{"formula": "LaCeFe14B", "source": "lab-measured", "magnetic order": "ferromagnetic"}